Reported measurements

As measured, In2O3 (film, 1.2e+21 carriers per cm³, Sn-doped, degenerate, spray-deposited) is found to have an electron mobility of 28 cm²/(V s).
Bi12GeO20 (I23, drift) was studied experimentally, and its electron mobility equals 0.024 cm²/(V s).
As measured, SnO2 (approximate) is found to have an electron mobility of 260 cm²/(V s).
As measured, WO3 (n-type, approximate) is found to have an electron mobility of 12 cm²/(V s).
Sn0.975Pb0.025Se0.97Br0.03 (polycrystal, 1.3e+18 carriers per cm³, n-type, nominal composition, grain-boundary limited, Hall) was studied experimentally, and its electron mobility equals 0.6 cm²/(V s).
ZnS (highest experimental value, Hall, 300 K) was studied experimentally, and its electron mobility equals 140 cm²/(V s).
GaAs (F-43m, film, 1e+12 carriers per cm³, zincblende, high-purity epitaxial, 100 um thick, 77 K) was studied experimentally, and its electron mobility equals 161000 cm²/(V s).
SiO2 (amorphous, lattice mobility, 300 K) was studied experimentally, and its electron mobility equals 20 cm²/(V s).
GaAs (film, 5e+16 carriers per cm³, n-type, Si-doped, MOCVD layer) was studied experimentally, and its electron mobility equals 5000 cm²/(V s).
ZnO (film, H-doped by H2 plasma, ALD) was studied experimentally, and its electron mobility equals 15 cm²/(V s).
As measured, Al0.14In0.86N (film, unintentionally doped, on sapphire, Hall) is found to have an electron mobility of 12 cm²/(V s).
C (film, graphene, wafer-scale epitaxial graphene on Si face of SiC, grown in argon, in the basal plane, 300 K) was studied experimentally, and its electron mobility equals 930 cm²/(V s).